Measurements on Cu (cubic, 298 K) yield an elastic constant C11 of 168 GPa.

Measurements on Ni2MnGa (Fm-3m, L2_1 austenite, near-stoichiometric, 300 K) yield an elastic constant C11 of 152 GPa.

By experiment, one obtains for NaCl (adiabatic, 300 K) an elastic constant C11 of 50 GPa.

Measurements on Si0.85H0.15 (amorphous, film, a-Si:H, about 15 at% H, deposited at 525 K) yield an elastic constant C11 of 150 GPa.

By experiment, one obtains for Pb(Mg0.2333Nb0.4667Ti0.3)O3 an elastic constant C11 of 160 GPa.

Measurements on KCl (80 K) yield an elastic constant C11 of 48 GPa.

By experiment, one obtains for KBr (673 K) an elastic constant C11 of 26 GPa.

Measurements on NaF (Fm-3m, NaCl structure, adiabatic, 4.2 K) yield an elastic constant C11 of 108 GPa.